ReSi2 has a 0.13 eV gap.

CeRu3Si2 has a gap of 0 eV. It is a metal.

The valence and conduction bands of Mn15Si26 are separated by 0.7 eV.

ZrRhSi is a metal, with no gap.